Laboratory data

NbC (Fm-3m, NaCl-type) was studied experimentally, and its formation enthalpy equals -140 kJ/mol. TaC (fcc metal sublattice, 298 K) was studied experimentally, and its formation enthalpy equals -140 kJ/mol. CaI2 (P-3m1, 298.15 K) was studied experimentally, and its formation enthalpy equals -536.8 kJ/mol. FeS2 (Pa-3, pyrite, 298 K) was studied experimentally, and its formation enthalpy equals -177.8 kJ/mol. KAlSi2O6 (leucite, 298 K) was studied experimentally, and its formation enthalpy equals -2942 kJ/mol. As measured, TiB (reduced from 2340 K using estimated entropy and heat capacity; uncertainty 38 kJ/mol, 298.15 K) is found to have a formation enthalpy of -160.25 kJ/mol. K2SnCl6 (cubic) was studied experimentally, and its formation enthalpy equals -1482 kJ/mol. As measured, TaCl4 (298 K) is found to have a formation enthalpy of -708.8 kJ/mol. As measured, FeOOH (Pnma, goethite, 298 K) is found to have a formation enthalpy of -558.98 kJ/mol. Mg2Si2O6 (P21/c, clinoenstatite, 298 K) was studied experimentally, and its formation enthalpy equals -3083.2 kJ/mol. As measured, BeO (P63mc, bromellite, 298.15 K) is found to have a formation enthalpy of -609.4 kJ/mol. As measured, BeCO3 (298.15 K) is found to have a formation enthalpy of -1025.1 kJ/mol. Cs3PuCl6 (derived from reaction data, 298.15 K) was studied experimentally, and its formation enthalpy equals -2364.4 kJ/mol. VC0.8 (298 K) was studied experimentally, and its formation enthalpy equals -102.51 kJ/mol. As measured, YbCl3 is found to have a formation enthalpy of -963.7 kJ/mol. Ca6Al2(SO4)3(OH)12(H2O)24 (298 K) was studied experimentally, and its formation enthalpy equals -16950 kJ/mol. CaUO4 (rhombohedral, 298.15 K) was studied experimentally, and its formation enthalpy equals -2002.3 kJ/mol. KHF2 (alpha, 298 K) was studied experimentally, and its formation enthalpy equals -927.68 kJ/mol. TiC (298 K) was studied experimentally, and its formation enthalpy equals -183.4 kJ/mol. As measured, NaBH4 (I) is found to have a formation enthalpy of -191.8 kJ/mol. As measured, FeSO4 (298 K) is found to have a formation enthalpy of -928.4 kJ/mol. As measured, NaNbO3 (298 K) is found to have a formation enthalpy of -1315.9 kJ/mol. As measured, V2O3 (R-3c, corundum, 298.15 K) is found to have a formation enthalpy of -1218.8 kJ/mol. As measured, SnI2 (298 K) is found to have a formation enthalpy of -143.9 kJ/mol.